Values from experiment

Task: give the experimental result for Ho0.44Au0.56 (amorphous).
Answer: Curie temperature 11 K

Task: give the experimental result for Co2SnO4 (inverse spinel, ferrimagnetic Néel temperature, from susceptibility peak).
Answer: Curie temperature 39 K

Q: What Curie temperature has been measured for La0.5Bi0.5Mn0.5Fe0.5O3 (Pnma, polycrystal, orthorhombic perovskite, approximate, weak glassy ferromagnet with short-range order)?
A: 240 K.

Task: give the experimental result for Y3Fe5O12 (Ir-doped, about 0.0056 Ir per formula unit).
Answer: Curie temperature 559 K

Task: give the experimental result for Fe3O4 (magnetite, approximate value).
Answer: Curie temperature 850 K

Q: What Curie temperature has been measured for PrFeSi2?
A: 26 K.

Q: What Curie temperature has been measured for PrPt2 (Fd-3m, C15 Laves)?
A: 7.7 K.

Q: What Curie temperature has been measured for Gd (film, approximate; (0001) film 80 nm thick on W, inflection point on cooling)?
A: 292 K.

Task: give the experimental result for MgRhFeO4 (Fd-3m, polycrystal, spinel).
Answer: Curie temperature 260 K

Task: give the experimental result for Y6Fe23 (Fm-3m, Th6Mn23 type).
Answer: Curie temperature 484 K

Task: give the experimental result for La0.7Cd0.3MnO3.
Answer: Curie temperature 228 K

Q: What Curie temperature has been measured for SmCo4BH?
A: 298 K.